Values from experiment

compound & method & Seebeck coefficient [μV/K] \\
\hline
V4O7 (metallic phase above the metal-semiconductor transition, rounded characteristic value) & experiment & -10 \\
Au (873.1 K) & experiment & 3.67 \\
Ba8.01Ga16.61Si28.93 (3.2e+21 carriers per cm³, 298 K) & experiment & -40 \\
La (orientation average, 150 K) & experiment & 0.4 \\
Ba8Al14Si31 (1e+21 carriers per cm³, type I clathrate, n-type, 400 K) & experiment & -68 \\
Ni0.98Rh0.02 & experiment & -15 \\
Cd3(As0.7P0.3)2 (2.7e+18 carriers per cm³, n-type, zero magnetic field, 300 K) & experiment & -56.2 \\
Bi (mean over range; scale has Pb near zero, 273 to 373 K) & experiment & -68 \\